composition, source, density [g/cm³]
SiO2 (α-quartz), measured, 2.7
"CaCl2 (orthorhombic, calculated from measured cell)", measured, 2.17
"PbZn2(AsO4)2(H2O)2 (helmutwinklerite, triclinic, calculated from X-ray cell)", measured, 5.29
"Tb (P63/mmc, hcp, 298 K)", measured, 8.253
"Pb2Bi2S5 (Pnma, cosalite, calculated from unit cell)", measured, 7.12
"TiO2 (Pbca, brookite, specific gravity)", measured, 4.13
AlB12 (γ), measured, 2.56
"Hg4GeS6 (low-temperature, monoclinic)", measured, 6.92